Reported measurements

LiH2PO3 (at 644 nm, middle principal value) by measurement -> refractive index 1.5
ZrO2 (film, monoclinic, deposited at 300 C, baked at 600 C) by measurement -> refractive index 1.9
Ge (at 1880 nm) by measurement -> refractive index 4
Be3Al2Si6O18 (P6/mcc, at 589 nm, beryl, synthetic emerald, Cr-doped, along c) by measurement -> refractive index 1.6